{"formula": "BaFeF4 (at 100 MHz, along b, 298 K)", "source": "measured", "static permittivity": 17}
{"formula": "Pr0.8Gd0.2TiNbO6 (ceramic, microwave frequency)", "source": "measured", "static permittivity": 49.5}
{"formula": "La5Mg3Ta3O18 (C2/m, ceramic, A-site deficient perovskite, monoclinic I2/m, microwave frequency)", "source": "measured", "static permittivity": 22.5}
{"formula": "Nb3O7Cl (20 Hz to 100 MHz, along c)", "source": "measured", "static permittivity": 40}
{"formula": "Ba0.5Ca0.5(Sc0.5Nb0.5)O3 (ceramic, at microwave frequency)", "source": "measured", "static permittivity": 46.9}
{"formula": "Lu2O3 (Ia-3, film, bixbyite)", "source": "measured", "static permittivity": 12}
{"formula": "GaAs (at photon energy equal to exciton binding energy)", "source": "measured", "static permittivity": 12.55}
{"formula": "Al2O3 (ceramic, at 1 MHz, 298 K)", "source": "measured", "static permittivity": 9.8}
{"formula": "Cd2Nb2O7 (ceramic, 193 K)", "source": "measured", "static permittivity": 4500}
{"formula": "Ba2Sr3Ta4O15 (ceramic, microwave frequency)", "source": "measured", "static permittivity": 35.2}
{"formula": "Sr(Sm0.5Nb0.5)O3 (ceramic, microwave frequency)", "source": "measured", "static permittivity": 36}
{"formula": "K0.5Na0.5NbO3 (film, at 10 kHz, zero dc field, polycrystalline sol-gel film on Si/SiO2/TiO2/Pt, tensile stress, 298 K)", "source": "measured", "static permittivity": 161}
{"formula": "Ba3ZnTa2O9 (ceramic, perovskite, microwave, sintered 1650 C, 2 h, density 7.92 g/cm3)", "source": "measured", "static permittivity": 30.2}
{"formula": "RbCl (300 K)", "source": "measured", "static permittivity": 4.934}
{"formula": "Sr3NiTa2O9 (ceramic, perovskite, at 7 GHz)", "source": "measured", "static permittivity": 23}
{"formula": "Ba4.5Sm7.2La1.8Ti18O54 (ceramic, at about 3 GHz, low fired density 5.53 g/cm3, 298 K)", "source": "measured", "static permittivity": 80}